Measured properties

## Ca3(AsO4)2(H2O)11 (P-1, at 589 nm, phaunouxite, least principal value)
Measured results
refractive index: 1.5

## GaAs (at photon energy near the band gap, 300 K)
Measured results
refractive index: 3.6

## Rb2Cu(SO4)2(H2O)6 (at 431 nm, least principal value)
Measured results
refractive index: 1.5

## Na2Ni(SO4)2(H2O)4 (at 589 nm, middle principal value)
Measured results
refractive index: 1.5

## Si (diamond)
Measured results
refractive index: 3.4

## PbB4O7 (at 589 nm, middle principal value)
Measured results
refractive index: 1.9

## TiO2 (P42/mnm, at 656 nm, rutile, along c)
Measured results
refractive index: 2.9

## NH4LiSO4 (red light, middle principal value)
Measured results
refractive index: 1.4

## Cu2O (Pn-3m, at 671 nm, cuprite)
Measured results
refractive index: 2.9

## DyCl3(H2O)6 (at 589.3 nm, monoclinic, least principal value)
Measured results
refractive index: 1.6

## Ca3Al2(SiO4)3 (at 589 nm)
Measured results
refractive index: 1.7

## ZnCO3 (R-3c, at 589 nm, calcite type, along c)
Measured results
refractive index: 1.6

## InSb (at 8000 nm)
Measured results
refractive index: 4

## CdSe (P63mc, at 1150 nm, wurtzite, along c)
Measured results
refractive index: 2.5

## Al2SiO5 (Pnnm, at 589 nm, andalusite, least principal value)
Measured results
refractive index: 1.6

## Mg3Al2Si3O12 (Ia-3d, at 589 nm, pyrope garnet)
Measured results
refractive index: 1.7